Experimental results

formula, source, standard entropy [J/(mol K)]
"CuBr (α, 298.15 K)", experimental, 96
"Al18B4O33 (orthorhombic, 298 K)", experimental, 654
"NiO (Fm-3m, bunsenite, 298 K)", experimental, 38
"Mg (P63/mmc, hcp, 298 K)", experimental, 32
NaIO3 (298 K), experimental, 135
AuCl3 (298 K), experimental, 148
"Er(OH)3 (hexagonal, 298 K)", experimental, 129
"PbCO3 (orthorhombic, 298 K)", experimental, 131
InBr (orthorhombic), experimental, 112
"Na2O (Fm-3m, C1 type, 298 K)", experimental, 71
TiAl (298 K), experimental, 52
In (298 K), experimental, 58